Experimental results

As measured, SrSO4 (298 K) is found to have a heat capacity of 107.8 J/(mol K).
As measured, SiO2 (mean over range, 273 to 373 K) is found to have a heat capacity of 48 J/(mol K).
S (rhombic, 298 K) was studied experimentally, and its heat capacity equals 22.7 J/(mol K).
As measured, U3Sb4 (298.15 K) is found to have a heat capacity of 188.2 J/(mol K).
BeO (P63mc, bromellite, 300 K) was studied experimentally, and its heat capacity equals 25.72 J/(mol K).
As measured, CuAl (298 K) is found to have a heat capacity of 48.2 J/(mol K).
Ni(NO3)2(H2O)6 was studied experimentally, and its heat capacity equals 462 J/(mol K).
As measured, Np (298.15 K) is found to have a heat capacity of 29.62 J/(mol K).
As measured, PbSO4 is found to have a heat capacity of 110.7 J/(mol K).
As measured, V (273 K) is found to have a heat capacity of 23.9 J/(mol K).
CuSO4(H2O)3 (298 K) was studied experimentally, and its heat capacity equals 205 J/(mol K).
FeTiO3 (300 K) was studied experimentally, and its heat capacity equals 99.7 J/(mol K).
As measured, PbS (galena) is found to have a heat capacity of 50 J/(mol K).
As measured, SiC (extrapolated from 294.6 K, 300 K) is found to have a heat capacity of 26.78 J/(mol K).
As measured, Hf (293 K) is found to have a heat capacity of 26.3 J/(mol K).
Cu (mean specific heat) was studied experimentally, and its heat capacity equals 24.8 J/(mol K).